Values from experiment

- Fe3Nb2: melting point (measured) 1655 °C
- Ti5Si3 (P63/mcm, D88, congruent): melting point (measured) 2130 °C
- SOBr2: melting point (measured) -49.5 °C
- Nd3Te4 (I-43d, Th3P4 type): melting point (measured) 1650 °C
- La (γ): melting point (measured) 918 °C
- Ag3AsS3: melting point (measured) 488 °C
- NbSi2 (hexagonal): melting point (measured) 1950 °C
- Al2O3 (approximate): melting point (measured) 2020 °C
- CrSi2 (P6222, C40): melting point (measured) 1477 °C
- Cu (liquidus, 99.95% Cu): melting point (measured) 1083 °C
- Au2Pb (incongruent (peritectic)): melting point (measured) 418 °C
- NiBi (incongruent): melting point (measured) 655 °C
- SiO2 (α-quartz (high-temperature form), metastable melting of superheated phase): melting point (measured) 1600 °C
- KTiCl3: melting point (measured) 747 °C
- Ga (approximate value): melting point (measured) 29 °C
- S (monoclinic): melting point (measured) 118.8 °C
- TlNO3: melting point (measured) 206.2 °C
- Mo (rounded to nearest 100 °C): melting point (measured) 2600 °C
- KAu(CN)2: melting point (measured) 200 °C
- CaCrO4 (approximate): melting point (measured) 1000 °C
- LaF3 (hexagonal): melting point (measured) 1490 °C
- Tl4SnSe4: melting point (measured) 435 °C
- S2Br2: melting point (measured) -46 °C
- TiCl2 (hexagonal): melting point (measured) 1025 °C